Experimental results

[lab-measured] K2SO4 (Pnma, at 589 nm, arcanite, orthorhombic, least principal value, 293 K): refractive index = 1.5
[lab-measured] NiCl2(H2O)6 (monoclinic): refractive index = 1.6
[lab-measured] NH4H2PO4 (at 400 nm, in air, in the basal plane): refractive index = 1.5
[lab-measured] RbH2PO4 (at 1000 nm, tetragonal, along c): refractive index = 1.5
[lab-measured] CaCO3 (R-3c, at 589 nm, calcite, in the basal plane): refractive index = 1.7
[lab-measured] Ca12Al14O33 (cubic, anhydrous): refractive index = 1.6
[lab-measured] NiCl2(H2O)2 (at 589 nm, greatest principal value, 293 K): refractive index = 1.8
[lab-measured] FeO(OH) (at 589 nm, goethite, middle principal value): refractive index = 2.4